Measured properties

Ba2Mo15Se19 (R-3c) by measurement -> superconducting temperature 2.75 K
Rb2BeC60 (fcc, nominal composition, RbCl by-product present) by measurement -> superconducting temperature 22 K
Nb0.2Mo0.2Re0.2Ru0.2Rh0.2 (hcp) by measurement -> superconducting temperature 6.13 K
YNiB3 (P4/mmm, approximate) by measurement -> superconducting temperature 4.5 K
Cr2Ru by measurement -> superconducting temperature 2.02 K
ErBa2Cu3O6.9 (polycrystal, orthorhombic YBa2Cu3O7-d type, approximate, oxygen deficiency about 0.1) by measurement -> superconducting temperature 92 K
Pd5Te by measurement -> superconducting temperature 0.4 K
Bi1.6Pb0.4Sr2Ca2Cu3O10 (2223, as-prepared specimen, nominal oxygen content) by measurement -> superconducting temperature 104 K
Ta15.5Nb15.5Ti23U23Hf23 by measurement -> superconducting temperature 3.2 K
V3Si (zero magnetic field) by measurement -> superconducting temperature 17.1 K
YBa2Cu3O6.97 by measurement -> superconducting temperature 92.5 K
Mo3Pt (Pm-3n, A15) by measurement -> superconducting temperature 8.8 K
Mo0.2Ru0.8 by measurement -> superconducting temperature 1.66 K
MoC (Fm-3m, film, B1, highest value among sputtered films, about 45-60 at.% C) by measurement -> superconducting temperature 13 K
YBa2Cu3O6.8 (onset) by measurement -> superconducting temperature 94 K
Nb0.95Mo0.05 (Im-3m, bcc) by measurement -> superconducting temperature 7.84 K
RbC8 (first stage) by measurement -> superconducting temperature 0.026 K
LaSi2 by measurement -> superconducting temperature 2.3 K
NdO0.6F0.4BiS2 (P4/nmm, polycrystal, approximate, 10% of ZFC diamagnetic signal at 2 K, prepared at 700 C, nominal composition) by measurement -> superconducting temperature 4.5 K
EuFe2(As0.82P0.18)2 by measurement -> superconducting temperature 28 K
YbBa2Cu3O7 (oxygen deficient (O7-x)) by measurement -> superconducting temperature 93 K
Nb0.75Ti0.25 (Im-3m, A2 (bcc)) by measurement -> superconducting temperature 9.8 K
CeIrIn5 (bulk transition; resistivity vanishes already at 1.2 K) by measurement -> superconducting temperature 0.4 K
Tl2Ba2CaCu2O8 (2212, oxygen content nominal) by measurement -> superconducting temperature 110 K
KRb2C60 (fcc) by measurement -> superconducting temperature 26 K
Cu3.1Mo6S8 (low-temperature modification, low copper limit) by measurement -> superconducting temperature 6.4 K
PtSi by measurement -> superconducting temperature 0.93 K
MgB2 (polycrystal, 1.4 wt% O in starting boron, hot pressed at 30 MPa, 900 C) by measurement -> superconducting temperature 37.1 K
TlBa2Ca3Cu4O11 (tetragonal) by measurement -> superconducting temperature 122 K
HgBa2CuO4 (Hg1201) by measurement -> superconducting temperature 96 K
YBa2Cu3O7 (film, onset, sputtered film on YSZ, transition width 1.5 K) by measurement -> superconducting temperature 92 K
Pt2Si3 (film, approximate value, metastable phase made by ion mixing) by measurement -> superconducting temperature 4.2 K